Experimental results

CaF2 (cubic) by measurement -> unit cell a = 5.464 Å